Measured properties

compound, source, band gap [eV]
BN, experimental, 6.0
GeBi2Te4, experimental, 0.18
"SnO2 (P42/mnm, rutile, direct-forbidden)", experimental, 3.6
WO3 (experimental value), experimental, 3.0
Al2O3 (sapphire), experimental, 9.25
"Cu2Mg0.6Zn0.4SnS4 (I-4, film, kesterite)", experimental, 1.29
CuGaS2, experimental, 2.53
"Si (n-type wafer, approximate)", experimental, 1.12
"AgBiI4 (film, cubic)", experimental, 1.86
"Cu2S (film, γ (chalcocite), indirect, converted from CdS, transmission and reflection, 80 K)", experimental, 1.26
"CaS (Fm-3m, rock salt)", experimental, 4.4
"CuWO4 (approximate, n-type)", experimental, 2.3
"AlAs (indirect, X minimum, 300 K)", experimental, 2.16
"CuGaSe2 (I-42d, chalcopyrite, direct)", experimental, 1.67
K3Li2Nb5O15 (298 K), experimental, 3.2
ZnSiAs2, experimental, 1.74
"BaSnO3 (Pm-3m, cubic perovskite, indirect, optical, approximate)", experimental, 3.0
CdSe (direct), experimental, 1.9
"Bi2S3 (direct, approximate)", experimental, 1.3
"Mg0.5Zn0.5O (film, metastable solid solution)", experimental, 4.5
"GaN (P63mc, wurtzite, 300 K)", experimental, 3.39
InSb, experimental, 0.25
"TiO2 (I41/amd, anatase)", experimental, 3.3
"NaBr (approximate, exciton absorption not clearly separated, optical absorption)", experimental, 7.5
BaTa2O6, experimental, 4.1
"SnO2 (film, direct, corrected for collision broadening, optical absorption edge, 298 K)", experimental, 3.45
"In1.8Sb0.2S3 (trigonal, γ-In2S3 type)", experimental, 1.55
"InP (F-43m, zincblende, direct, approximate)", experimental, 1.35
SrS (298 K), experimental, 4.1
"P (red, electrical and photoconductivity measurements)", experimental, 1.61
"Cu2S (Aem2, α)", experimental, 1.3
Si (165 K), experimental, 1.15